Experimental results

compound, source, melting point [°C]
GeI2, lab-measured, 448
LiH, lab-measured, 690
"CaSiO3 (α, pseudowollastonite)", lab-measured, 1540
MgO, lab-measured, 2790
La2S3, lab-measured, 2150
Pd0.5822Cu0.4178, lab-measured, 1250
CaCr2O4, lab-measured, 2161
Sn2SbS2I3 (congruent), lab-measured, 415